compound	heat of fusion (lab-measured) [kJ/mol]
Na (enthalpy term of linear free energy of melting)	2.594
Ga	5.576
SrBr2	10.5
Na	2.6
Li (Im-3m, bcc)	2.9
LiH (fcc)	21.77
MgF2	55.02
Pr	6.92
Dy (bcc)	11
TbI3	57.4
BaO	59
Fe2SiO4 (enthalpy term of linear Gibbs energy of fusion)	92.05
Na2S5	31.67
Ni (fcc)	17.67
KMg3AlSi3O10F2 (fluorophlogopite)	308.8
TiC (Fm-3m, B1)	80.2
K (Im-3m, bcc)	2.334
Ar (solid)	1.2
Ce	5.481
ThO2	90
Cs2CrO4	36
COCl2	5.74
NaBO2	36
Fe (δ)	13.807